Consider Pb3Se2Br2, which has a band gap of 1.48 eV.

Another example is Pb2V2Se2O11, with a band gap of 2.39 eV.